formula	heat of adsorption (measured) [kJ/mol]
Rh ((110) face, initial heat, vanishing coverage, dissociative, for H2)	92
Fe (initial heat of chemisorption, for C2H4)	284
Rh (for O2)	441
SiO2 (quartz column surface, trace coverage in He+O2, adsorbed species inferred, for NpO2)	167
Pt (heat of desorption, for H2O)	60
Pt ((111) face, initial heat, low coverage, for O2, 300 K)	340
Ni (initial heat of chemisorption, for O2)	627
Ni ((100) face, initial heat, low coverage, for C2H4, 300 K)	203
Ru (powder, initial heat, surface possibly not fully clean, for H2)	90
Ni ((100) face, extrapolated to zero coverage, for CO, 300 K)	123
Pt ((211) face, initial heat, low coverage, for C2H2, 300 K)	270
Pt ((100) face, initial heat, low coverage, for C2H4, 300 K)	305